Measurements on Bi2MoO6 (powder, orthorhombic, 4f5/2, Bi3+, oxygen-deficient sample, C 1s at 284.8 eV, for Bi) yield a core-level binding energy of 164.38 eV.